Si3N4 (ceramic, hot pressed) was studied experimentally, and its Young's modulus equals 300 GPa. Si3N4 (ceramic, hot isostatically pressed) was studied experimentally, and its Young's modulus equals 310 GPa. TiO2 (P42/mnm, rutile, isotropic average) was studied experimentally, and its Young's modulus equals 293 GPa. As measured, Ni (Fm-3m) is found to have a Young's modulus of 197 GPa.